As measured, Mo (purity at least 99.9%, 2 K) is found to have a thermal conductivity of 0.292 W/(cm K). Al2O3 (specimen density and purity not shown, 1263.2 K) was studied experimentally, and its thermal conductivity equals 0.0569 W/(cm K).